CdS (hexagonal, along [100], 293 K) | measured | longitudinal speed of sound 4.181 km/s
Mg2GeO4 (Pnma, polycrystal, olivine structure, bulk density 3.97 g/cm3) | measured | longitudinal speed of sound 7.4 km/s
InSb (along [110], 293 K) | measured | longitudinal speed of sound 3.8 km/s
Pb5(GeO4)(VO4)2 (along [010]) | measured | longitudinal speed of sound 3.11 km/s
BaO (Fm-3m, rock salt, adiabatic, Hill average of single-crystal constants, 280 K) | measured | longitudinal speed of sound 4.489 km/s
H2O (ice, 90 K) | measured | longitudinal speed of sound 4.2 km/s
SiO2 (quartz (class 32), along [100]) | measured | longitudinal speed of sound 5.72 km/s
Mg | measured | longitudinal speed of sound 5.8 km/s
MgO (Fm-3m, rock salt, Hill average from single-crystal constants, 298 K) | measured | longitudinal speed of sound 9.699 km/s
LiC12 (stage 2, along c) | measured | longitudinal speed of sound 5.56 km/s
Y2O3 (polycrystal, cubic, 298 K) | measured | longitudinal speed of sound 6.66 km/s
BeO (ceramic, Thermalox grade, sample density 2.84 g/cm3) | measured | longitudinal speed of sound 11.5 km/s
Cu2GeS3 (polycrystal, high-temperature cubic) | measured | longitudinal speed of sound 5.66 km/s
CdTe (F-43m, zincblende, along [110]) | measured | longitudinal speed of sound 3.41 km/s
Na0.52WO3 (cubic, Hill average of single-crystal elastic constants, 521 K) | measured | longitudinal speed of sound 7.266 km/s
CdS (hexagonal 6mm, along [100]) | measured | longitudinal speed of sound 4.17 km/s
Fe3Si (along [110], 293 K) | measured | longitudinal speed of sound 6.76 km/s
SmCrO3 (along c, 298 K) | measured | longitudinal speed of sound 7 km/s
Na (293 K) | measured | longitudinal speed of sound 3.03 km/s
BaO (Fm-3m, rock salt, adiabatic, Hill average of single-crystal constants, 296 K) | measured | longitudinal speed of sound 4.528 km/s
NaCl | measured | longitudinal speed of sound 4.85 km/s
Y3Al5O12 (garnet, along [100], 298 K) | measured | longitudinal speed of sound 8.563 km/s
NaF (Fm-3m, polycrystal, rock salt) | measured | longitudinal speed of sound 5.66 km/s
NH4H2PO4 (along c) | measured | longitudinal speed of sound 4.35 km/s
Al1.28Cr0.72O3 (R-3c, polycrystal, α-corundum structure) | measured | longitudinal speed of sound 10.01 km/s
K (cubic, 0 K) | measured | longitudinal speed of sound 2.386 km/s
Ag (along [100], 293 K) | measured | longitudinal speed of sound 3.41 km/s
Fe2O3 (R-3c, polycrystal, α-corundum structure) | measured | longitudinal speed of sound 7.9 km/s
SiO2 (amorphous, film) | measured | longitudinal speed of sound 5.85 km/s
GaP (along [001], 300 K) | measured | longitudinal speed of sound 5.847 km/s
HgS (cinnabar) | measured | longitudinal speed of sound 2.4 km/s
Al (cubic, 0 K) | measured | longitudinal speed of sound 6.583 km/s